{"formula": "Li (P63/mmc, hcp)", "source": "experimental", "unit cell": "a = 3.09 Å"}
{"formula": "AuCu3 (quenched, partially ordered)", "source": "experimental", "unit cell": "a = 3.75 Å"}
{"formula": "CeFe4As12 (Im-3, filled skutterudite)", "source": "experimental", "unit cell": "a = 8.3 Å"}
{"formula": "CeCr2Al20 (Fd-3m, CeCr2Al20 type)", "source": "experimental", "unit cell": "a = 14.44 Å"}
{"formula": "AgInS2 (wurtzite-like orthorhombic, quenched from just below melting point, 298 K)", "source": "experimental", "unit cell": "a = 7 Å, b = 8.28 Å, c = 6.7 Å"}
{"formula": "KH2PO4 (tetragonal, point group -42m, 296 K)", "source": "experimental", "unit cell": "a = 7.45 Å, c = 6.98 Å"}
{"formula": "Nb0.912V0.088 (bcc β solid solution, cold-worked, annealed at 900 C for 1 h)", "source": "experimental", "unit cell": "a = 3.29 Å"}
{"formula": "MnCoSi0.98P0.02 (TiNiSi type, 298 K)", "source": "experimental", "unit cell": "a = 5.89 Å, b = 3.69 Å, c = 6.86 Å"}
{"formula": "Nd3Co13B2 (P6/mmm, 298 K)", "source": "experimental", "unit cell": "a = 5.09 Å"}
{"formula": "Cs3Ga2F9 (P63/mmc, Cs3Fe2F9 type)", "source": "experimental", "unit cell": "a = 6.32 Å, c = 14.76 Å"}
{"formula": "Pd (cubic)", "source": "experimental", "unit cell": "a = 3.89 Å"}
{"formula": "BaMgF4 (BaZnF4 type)", "source": "experimental", "unit cell": "a = 5.81 Å, b = 14.51 Å, c = 4.12 Å"}
{"formula": "SnNbS3 (orthorhombic)", "source": "experimental", "unit cell": "a = 22.85 Å"}
{"formula": "TiC (cubic close-packed)", "source": "experimental", "unit cell": "a = 4.33 Å"}
{"formula": "Sb2O5", "source": "experimental", "unit cell": "a = 12.74 Å, b = 4.79 Å, c = 5.45 Å"}
{"formula": "CeNH4P4O12 (I-43d, cubic)", "source": "experimental", "unit cell": "a = 15.23 Å"}
{"formula": "BaHg (cubic)", "source": "experimental", "unit cell": "a = 4.12 Å"}
{"formula": "Mn0.15Zr0.85F3.7 (Fm-3m, cubic, ReO3 type, approximate value)", "source": "experimental", "unit cell": "a = 8 Å"}
{"formula": "CdSeO4(H2O)2", "source": "experimental", "unit cell": "a = 10.48 Å, b = 10.76 Å, c = 9.42 Å"}
{"formula": "Ca1.007Mg0.451Fe0.502Mn0.040(CO3)2 (R-3, ankerite)", "source": "experimental", "unit cell": "a = 4.82 Å, c = 16.12 Å"}
{"formula": "Al2O3 (R-3c, α (corundum))", "source": "experimental", "unit cell": "a = 4.77 Å, c = 13.01 Å"}
{"formula": "Zr0.3Rh0.7 (Pm-3m, Cu3Au type, quenched from 1000 C)", "source": "experimental", "unit cell": "a = 3.92 Å"}
{"formula": "HoNiB4 (I4/mmm, 298 K)", "source": "experimental", "unit cell": "a = 7.5 Å, c = 8.51 Å"}
{"formula": "Li2S (Fm-3m, fluorite)", "source": "experimental", "unit cell": "a = 5.7 Å"}